Measured properties

| composition | magnetic order, measured |
|---|---|
| LaMnO3 (stoichiometric oxygen content) | antiferromagnetic |
| RbFeF3 (at very low temperature; antiferromagnetic at higher temperature) | ferromagnetic |
| HoPO4 (I41/amd, zircon) | antiferromagnetic |
| La2CuO3.97 | antiferromagnetic |
| CoCO3 (rhombohedral, with weak ferromagnetism) | antiferromagnetic |
| Dy0.95Y0.05 | ferromagnetic |
| ZnFe2O4 | antiferromagnetic |
| TbPd3S4 (propagation vector (1,0,0)) | antiferromagnetic |
| BiCrO3 (weak parasitic ferromagnetic moment) | antiferromagnetic |
| MnCr2O4 (spinel, spiral components at low temperature) | ferrimagnetic |
| Fe2TeO6 (P42/mnm, trirutile, 4.2 K) | antiferromagnetic |
| HoZn | ferromagnetic |
| NaCrO2 (R-3m, ordered rock salt, 120° spin structure) | antiferromagnetic |
| LuVO3 (perovskite, canted) | antiferromagnetic |
| DyFeO3 (Pnma, orthorhombic perovskite (Pbnm), zero field, below spin reorientation) | antiferromagnetic |
| EuRu4Sb12 (polycrystal, filled skutterudite) | ferromagnetic |
| La1.2Sr1.8Mn2O7 (n = 2 bilayer layered perovskite) | ferromagnetic |
| Rb2Co0.65Ni0.35F4 | antiferromagnetic |
| EuAl4 (metamagnetic, ferromagnetic in field of about 15 kG) | antiferromagnetic |
| Tb2Ru2O7 (Fd-3m, pyrochlore) | antiferromagnetic |
| UNi2Al3 (spin density wave, coexists with superconductivity) | antiferromagnetic |
| SrFeO3 (Pm-3m, cubic perovskite) | antiferromagnetic |
| Mn2Bi2Te5 | antiferromagnetic |
| DyCo2Si2 | antiferromagnetic |
| Ba2NaOsO6 (cubic B-site ordered double perovskite) | ferromagnetic |
| Fe2TeO6 (tetragonal) | antiferromagnetic |
| La0.65Pb0.35MnO3 (film) | ferromagnetic |
| CsMnBr3 (quasi-one-dimensional) | antiferromagnetic |
| GaFeO3 (Pna21, orthorhombic) | ferrimagnetic |
| MnGa2S4 (Pna21, beta, orthorhombic) | antiferromagnetic |
| La0.6Sr0.4FeO3 (R-3c, rhombohedral, oxygen-deficient, quenched in CO/CO2) | antiferromagnetic |
| ErMo6S8 (Chevrel) | antiferromagnetic |